Measured properties

Q: What thermal conductivity has been measured for Al2O3 (ceramic, density 3.8 g/cm3, approximate, 1573 K)?
A: 6 W/(m K).

Task: give the experimental result for AlN (P63mc, ceramic, wurtzite, sintered with 1.5 wt% CeO additive, 1900 C).
Answer: thermal conductivity 156 W/(m K)